In the laboratory, Ca3Fe2Si3O12 (andradite, synthetic end member) shows a unit cell of a = 12.048 Å.
In the laboratory, SrAl3(PO4)2(OH)5(H2O) (goyazite) shows a unit cell of a = 7.021 Å, c = 16.505 Å.
In the laboratory, Ag0.38Pb3.23Sb0.38Te4 (tetragonal) shows a unit cell of a = 4.545 Å, c = 6.428 Å.
According to lab measurements, Be13Sb (Fm-3c, NaZn13 type) has a unit cell of a = 10.046 Å.
In the laboratory, AgGaS2 (I-42d, chalcopyrite) shows a unit cell of a = 5.753 Å, c = 10.28 Å.
In the laboratory, PrFeO3 (distorted perovskite) shows a unit cell of a = 5.495 Å, b = 5.578 Å, c = 7.81 Å.
In the laboratory, TlV5S8 shows a unit cell of a = 17.459 Å, b = 3.354 Å, c = 8.561 Å.
In the laboratory, Gd14Si9O39 (P63/m, apatite) shows a unit cell of a = 9.45 Å, c = 6.87 Å.
In the laboratory, Rb2O (Fm-3m, anti-fluorite, 298 K) shows a unit cell of a = 6.76 Å.
According to lab measurements, NdNi5Sn (P63/mmc, CeNi5Sn type) has a unit cell of a = 4.923 Å, c = 19.73 Å.
In the laboratory, RbClO4 (H0_5 type, 583 K) shows a unit cell of a = 7.7 Å.
In the laboratory, PrNiO3 (powder, orthorhombic perovskite, 293 K) shows a unit cell of a = 5.415 Å, b = 5.376 Å, c = 7.62 Å.
In the laboratory, NbCr2 (Fd-3m, C15) shows a unit cell of a = 6.98 Å.
According to lab measurements, N0.47O0.03Ti0.50 (cubic) has a unit cell of a = 4.23 Å.
In the laboratory, Sr3Yb(PO4)3 (I-43d, powder, eulytite) shows a unit cell of a = 10.092 Å.
According to lab measurements, Zr (α) has a unit cell of a = 3.23 Å, c = 5.14 Å.
According to lab measurements, Be (β, cI2, phase stable above 1250 C) has a unit cell of a = 2.551 Å.
According to lab measurements, Na2CsC60 (Fm-3m, fcc, cryolite structure) has a unit cell of a = 14.134 Å.
According to lab measurements, RbBeF3 (orthorhombic) has a unit cell of a = 4.53 Å, b = 12.55 Å, c = 5.81 Å.
In the laboratory, Mg5Lu6Si5O24 (Ia-3d) shows a unit cell of a = 11.99 Å.
In the laboratory, VO(HPO4)(H2O)2 (β) shows a unit cell of a = 5.659 Å, b = 7.578 Å, c = 12.623 Å.
In the laboratory, (NH4)2PtCl6 (Fm-3m, K2PtCl6 type) shows a unit cell of a = 9.83 Å.
In the laboratory, Na3AlF6 (cryolite, monoclinic) shows a unit cell of b = 5.6 Å, c = 7.8 Å.
In the laboratory, TiHf0.13 (P63/mmc, α (hcp)) shows a unit cell of a = 2.981 Å, c = 4.724 Å.